By experiment, one obtains for Ca2Mg5Si8O22(OH)2 (tremolite, specific gravity) a density of 3.1 g/cm³.
Measurements on InAs (F-43m, zinc blende, 300 K) yield a density of 5.6678 g/cm³.
By experiment, one obtains for Al2O3 (ceramic, submicron-grained transparent ceramic) a density of 3.986 g/cm³.
By experiment, one obtains for NaNO3 (soda niter, 298 K) a density of 2.26 g/cm³.
Measurements on MnS (Fm-3m, alabandite, 298 K) yield a density of 4.05 g/cm³.
Measurements on SbSI yield a density of 5.2 g/cm³.
Measurements on FeAl2O4 (Fd-3m, spinel, X-ray density from cell) yield a density of 4.26 g/cm³.
Measurements on NiAs2 (Pa-3, pyrite, 298 K) yield a density of 7.24 g/cm³.